MnFe2O4 (octahedral (B-site) Fe3+ doublet, synthetic sample, for Fe) by measurement -> quadrupole splitting 0.58 mm/s
Cu0.5Co0.5Fe1.97Sm0.03O4 (Fd-3m, powder, spinel, A site, magnetically split sextet, for Fe, 298 K) by measurement -> quadrupole splitting 0.0594 mm/s
FeCO3 (R-3c, siderite, for Fe, 80 K) by measurement -> quadrupole splitting 2.043 mm/s
UTeO5 (for Te, 80 K) by measurement -> quadrupole splitting 6.55 mm/s
Fe3(PO4)2(H2O)8 (vivianite, Fe2+ at M1; natural, partly oxidised, for Fe, 298 K) by measurement -> quadrupole splitting 2.43 mm/s
Bi0.475Dy0.025Pb0.5Fe0.75Nb0.25O3 (P4mm, ceramic, tetragonal perovskite, magnetically split sextet, subspectrum S2, for Fe, 77 K) by measurement -> quadrupole splitting 0.041 mm/s
Ag3Fe(CN)6 (for Fe, 147 K) by measurement -> quadrupole splitting 0.858 mm/s
FeCl2 (for Fe, 78 K) by measurement -> quadrupole splitting 0.895 mm/s